Reported measurements

GaAs (p-type, with Bi) | experimental | Schottky barrier for holes 0.61 eV
Ge ((100) face, effective barrier, P implanted after germanidation, segregated at interface by 500 C anneal, with NiGe, 298 K) | experimental | Schottky barrier for holes 0.56 eV
MoSe2 (thin flake in ambipolar transistor, from minimum current, assumed hole mass 0.64, with Ni) | experimental | Schottky barrier for holes 0.76 eV
SiC (P63mc, (0001) face, 4H, p-type, ideality 1.08, with Au) | experimental | Schottky barrier for holes 1.35 eV